Experimental results

| compound | Curie temperature [K], measured |
|---|---|
| Co (γ (fcc)) | 1390 |
| ErCo11Ti (I4/mmm, ThMn12 type) | 1070 |
| NdCo8.4Mn3.6 (I4/mmm, ThMn12 type) | 370 |
| Pt0.9483Co0.0517 | 104 |
| Er1.2Pr0.8Co13Mn4 (P63/mmc, Th2Ni17 type) | 598 |
| GdNi4B | 35 |
| Cr5S6 (P-31c, ferrimagnetic above the Neel temperature) | 305 |
| Lu2Mn3Si5 (P4/mnc, polycrystal, Sc2Fe3Si5 type) | 71 |
| Er0.4Ho0.6Rh4B4 (polycrystal, reentrant superconductor, coincides with loss of superconductivity) | 3.5 |
| Fe79P13B8 (amorphous) | 616 |
| LaMg0.8Ni0.2FeO4 (Pnma, powder, CaFe2O4 type) | 646 |
| La0.4Eu0.3Sr0.3MnO3 | 228 |